- Ta (bcc): density (measured) 16.655 g/cm³
- CsHgYSe3 (orthorhombic, calculated from X-ray cell): density (measured) 5.954 g/cm³
- Al2O3 (ceramic): density (measured) 3.91 g/cm³
- TlErS2 (R-3m, alpha-NaFeO2 type): density (measured) 6.9 g/cm³
- GaAs: density (measured) 5.27 g/cm³
- Fe2O3 (hematite, given as specific gravity): density (measured) 5.25 g/cm³
- BaAl0.8Fe11.2O19 (ceramic, M-type hexaferrite, X-ray theoretical density, sintered with 3 wt% Bi2O3): density (measured) 5.226 g/cm³
- Pt (fcc, pure synthetic crystals): density (measured) 21.5 g/cm³
- CaMoO4 (I41/a, powellite, calculated from X-ray cell): density (measured) 4.255 g/cm³
- K2O: density (measured) 2.333 g/cm³
- Os (298 K): density (measured) 22.4 g/cm³
- C (Fd-3m, diamond, natural isotopic composition): density (measured) 3.5153 g/cm³
- Fe3S (298 K): density (measured) 7.05 g/cm³
- Mg2(BO3)1.14F0.58 (Pna21, α): density (measured) 3.07 g/cm³
- (NH4)2SO4 (Pnma, mascagnite, 298 K): density (measured) 1.7693 g/cm³
- Cs6Sn2Se4(PSe5)2 (triclinic): density (measured) 4.297 g/cm³
- Mg2SiO4 (Pnma, forsterite): density (measured) 3.2 g/cm³
- Fe2(SO4)3 (R-3): density (measured) 3.097 g/cm³
- TiO2 (Pbca, brookite, 298 K): density (measured) 4.119 g/cm³
- Cd (293 K): density (measured) 8.648 g/cm³
- MoO2 (P21/c, monoclinic): density (measured) 6.47 g/cm³
- Co2Si (Pnma, C37): density (measured) 7.28 g/cm³
- WB (I41/amd, α, MoB type): density (measured) 15.3 g/cm³
- VC (Fm-3m, NaCl type, X-ray density): density (measured) 5.8 g/cm³